Experimental results

- Ag0.7Pd0.3 (electrical conductivity): resistivity (measured) 14.9 μΩ cm
- Au0.829Pd0.171 (90 wt% Au, 350 K): resistivity (measured) 8.56 μΩ cm
- Sm: resistivity (measured) 87.7 μΩ cm
- Ba (Im-3m, bcc, 273 K): resistivity (measured) 36 μΩ cm
- NiSi2 (film, depends strongly on preparation): resistivity (measured) 50 μΩ cm
- Cu (bulk): resistivity (measured) 1.673 μΩ cm
- U (orthorhombic, along [001], 273 K): resistivity (measured) 26.2 μΩ cm
- Zr (293 K): resistivity (measured) 42.1 μΩ cm
- Rb (273 K): resistivity (measured) 11.3 μΩ cm
- NiTi (martensite, approximate): resistivity (measured) 70 μΩ cm
- TaGe0.5Si1.5 (77 K): resistivity (measured) 44 μΩ cm
- TiB2 (printed as conductivity, 298 K): resistivity (measured) 5.88 μΩ cm
- Al (Fm-3m, A1, 273 K): resistivity (measured) 2.41 μΩ cm
- Cu5Zn8 (298 K): resistivity (measured) 10.7 μΩ cm
- Fe0.98Si0.02 (1 wt% Si steel): resistivity (measured) 25 μΩ cm
- Hg (polycrystal, solid, solid at melting point, 234 K): resistivity (measured) 24.4 μΩ cm
- W (along [111], 273.15 K): resistivity (measured) 4.94 μΩ cm
- Cd (P63/mmc, hcp (A3), 273 K): resistivity (measured) 7.07 μΩ cm
- U3Si (473 K): resistivity (measured) 67 μΩ cm
- Sc (ideal, residual resistivity subtracted, 273 K): resistivity (measured) 42.9 μΩ cm
- VC (298 K): resistivity (measured) 78 μΩ cm
- Pt0.552Rh0.448 (annealed): resistivity (measured) 18 μΩ cm
- Pt0.85Ir0.15 (573 K): resistivity (measured) 35.5 μΩ cm
- Co (298 K): resistivity (measured) 7 μΩ cm